Values from experiment

When KAlSi3O8 (microcline, presumably 298 K) is measured, the heat capacity is 202.9 J/(mol K).